Values from experiment

Researchers measured Mg (conductivity, rounded to integer) and found that its resistivity is 4.35 μΩ cm.
When Bi (footnoted temperature not shown) is measured, the resistivity is 106.8 μΩ cm.
When Gd (at normal temperature, along a) is measured, the resistivity is 135 μΩ cm.
Researchers measured W (1473 K) and found that its resistivity is 39 μΩ cm.
When Rh (polycrystal, 1473.2 K) is measured, the resistivity is 33 μΩ cm.
When Al85.7Mn14.3 (quasicrystal, 300 K) is measured, the resistivity is 180 μΩ cm.
Researchers measured Ag (99.98% purity, 291 K) and found that its resistivity is 1.63 μΩ cm.
Researchers measured VB2 (133 K) and found that its resistivity is 3.5 μΩ cm.
Researchers measured Zn (373 K) and found that its resistivity is 7.95 μΩ cm.
When Cu0.0304Au0.9696 (293 K) is measured, the resistivity is 3.57 μΩ cm.
Researchers measured Al (673 K) and found that its resistivity is 7.3 μΩ cm.
When C (graphite, pyrolytic graphite, in the basal plane, 298 K) is measured, the resistivity is 400 μΩ cm.